| composition | Néel temperature [K], measured |
|---|---|
| PrCo2Ge2 (I4/mmm) | 28.5 |
| MnNi | 1140 |
| Ba2CoReO6 | 40 |
| Fe0.76Ni0.24 (Fm-3m, fcc (γ), mechanically alloyed, approximate) | 40 |
| DyAsO4 | 2.5 |
| GdVO4 (I41/amd, zircon type) | 2.4 |
| CeCd2 (CeCd2 type) | 20 |
| LaFeAsO (approximate, Fe sublattice) | 140 |
| FeBr2 | 14 |
| Cr2BeO4 | 28 |
| ErFe8Mn4 (I4/mmm, ThMn12 type, Mn-Mn order, coexists with ferromagnetic order, in 50 Oe) | 163 |
| CuK2(SO4)2(H2O)6 | 0.0295 |
| Ce4Pt12Sn25 (cubic) | 0.19 |
| NpPt3 (approximate, sample 2) | 30 |
| Fe0.98O | 200 |
| RbNiCl3 | 11.15 |
| Ce2Ni1.04Pd0.96Sn | 1.2 |
| ErS | 7.3 |
| PrH2.15 (β) | 2.5 |
| CsNiCl3 (hexagonal) | 4.85 |
| Cr2O3 (powder) | 308 |
| Dy (hcp) | 179 |
| CrCl2 | 16.06 |
| La2CuO4 (approximate typical value) | 300 |
| Cr (bulk metal) | 311 |
| CuFeS2 (I-42d) | 815 |
| CoCl2(H2O)6 | 2.29 |
| Co0.67Ni0.33O | 358 |
| Ho3Au9Sb | 10 |
| NdPd3S4 (polycrystal, NaPt3O4 type) | 2 |
| CeCu2Ge2 | 4.7 |
| CeMg3 | 2.6 |